Measured properties

- Si (n-type P-doped, electron-irradiated at 23 K, tentative assignment, for vacancy-phosphorus pair): defect level below the conduction band (measured) 0.43 eV
- Si (n-type epitaxial, for oxygen-vacancy pair): defect level below the conduction band (measured) 0.17 eV
- Ge (acceptor, for Au, 77 to 400 K): defect level below the conduction band (measured) 0.21 eV
- Si (acceptor level, for Au): defect level below the conduction band (measured) 0.55 eV
- Si (diamond, donor, for Sb): defect level below the conduction band (measured) 0.039 eV
- Si (double acceptor, substitutional Ni, activation energy, for Ni): defect level below the conduction band (measured) 0.08 eV
- Si (Fd-3m, diamond, donor, for Bi, 300 K): defect level below the conduction band (measured) 0.069 eV
- Si (substitutional-interstitial pair, for Au-Au pair): defect level below the conduction band (measured) 0.44 eV
- Si (donor, N-ion implanted and annealed, for N): defect level below the conduction band (measured) 0.045 eV
- Si (metastable below 250 K, 2nd Td site configuration, for Fe-B pair): defect level below the conduction band (measured) 0.43 eV
- GaAs (EL2, double donor, emission energy, melt-grown semi-insulating, possibly complexed antisite, for As antisite): defect level below the conduction band (measured) 0.825 eV
- GaN (Mg-related deep trap, for Mg): defect level below the conduction band (measured) 0.355 eV
- GaAs (donor, on As site, for Se): defect level below the conduction band (measured) 0.006 eV
- Si (Er-implanted O-rich material, for Er-O complex): defect level below the conduction band (measured) 0.15 eV
- Ge (shallow donor, ground state, for P): defect level below the conduction band (measured) 0.0128 eV
- Ge (second level of double acceptor, for Fe): defect level below the conduction band (measured) 0.27 eV
- Lu2O3 (3+ ground state, optical photoionization threshold, approximate, for Tb): defect level below the conduction band (measured) 4.8 eV
- Si (acceptor, for Os): defect level below the conduction band (measured) 0.22 eV
- SiC (4H, (0/-) transition, high-purity semi-insulating, approximate optical threshold, for C vacancy): defect level below the conduction band (measured) 1.1 eV
- SiC (F-43m, 3C, donor, K3 centre, for C vacancy): defect level below the conduction band (measured) 0.73 eV
- SnO2 (donor, approximate, for O vacancy): defect level below the conduction band (measured) 0.03 eV
- SiC (P63mc, film, 4H, single acceptor (-/0), Z1, hexagonal site, under illumination, n-type, for C vacancy): defect level below the conduction band (measured) 0.52 eV
- Si (acceptor, for oxygen-vacancy pair): defect level below the conduction band (measured) 0.17 eV
- Si (donor, substitutional, implanted, annealed 500 C, for P): defect level below the conduction band (measured) 0.05 eV